Experimental results

- Fe2O3 (298 K): standard entropy (experimental) 89.6 J/(mol K)
- Cr5Si3 (298.15 K): standard entropy (experimental) 157.5 J/(mol K)
- Ti7O13 (298 K): standard entropy (experimental) 356.72 J/(mol K)
- BaSrTiO4: standard entropy (experimental) 191.6 J/(mol K)